Mg(OH)Cl (hexagonal indexing, a few weak lines unindexed) by measurement -> unit cell a = 3.35 Å, c = 17 Å
Ag2S (argentite, cubic) by measurement -> unit cell a = 4.87 Å
RhVO4 by measurement -> unit cell a = 4.616 Å, c = 2.929 Å
LiAlSiO4 (P6422, β-eucryptite) by measurement -> unit cell a = 10.492 Å, c = 11.175 Å
Cu0.9Si0.025Ge0.075 (Fm-3m, fcc α solid solution) by measurement -> unit cell a = 3.642 Å
ZnGa2O4 (Fd-3m, spinel) by measurement -> unit cell a = 8.334 Å
NpFe2Ge2 (I4/mmm, ThCr2Si2 type) by measurement -> unit cell a = 3.918 Å
Bi2Mn4O10 by measurement -> unit cell c = 5.75 Å
SrMn2Si2O7(OH)2(H2O) (hennomartinite) by measurement -> unit cell a = 6.245 Å, b = 9.031 Å, c = 13.404 Å
TiC (Fm-3m, B1 (NaCl type)) by measurement -> unit cell a = 4.329 Å
Gd by measurement -> unit cell a = 3.629 Å, c = 5.76 Å
TiAs (P63/mmc, β, anti-NiAs type, 298 K) by measurement -> unit cell a = 3.645 Å, c = 6.109 Å
LiFePO4 (olivine) by measurement -> unit cell a = 6.008 Å, b = 10.334 Å, c = 4.693 Å
Pd2Zn3 (Pm-3m, β1, B2, phase stable above about 600 C) by measurement -> unit cell a = 3.049 Å
SiO2 (P42/mnm, stishovite) by measurement -> unit cell a = 4.18 Å, c = 2.667 Å
SmNi0.25Ga1.75 (P63/mmc, CaIn2 type) by measurement -> unit cell a = 4.341 Å, c = 7.57 Å
N2 (P213, α, 21 K) by measurement -> unit cell a = 5.667 Å
Rb4Ge4Se10 by measurement -> unit cell a = 16.095 Å, b = 16.09 Å, c = 9.39 Å
U0.823Zr0.177Al2 (Fd-3m, MgCu2 type (C15)) by measurement -> unit cell a = 7.74 Å
LuMnO3 (P63cm, hexagonal, LuMnO3 type, prepared at 1400 °C, air-quenched) by measurement -> unit cell a = 6.035 Å, c = 11.36 Å
Sn3(OH)2OSO4 (orthorhombic) by measurement -> unit cell b = 4.938 Å
SiNi3 (Pm-3m, L1_2) by measurement -> unit cell a = 3.5 Å
Ca2(OH)3Cl by measurement -> unit cell a = 6.84 Å, c = 14.5 Å
K2.35Cu0.825(Cu3O)2(PO4)4 (monoclinic 2x2x2 shchurovskyite-type superstructure) by measurement -> unit cell a = 16.714 Å, b = 11.297 Å, c = 16.803 Å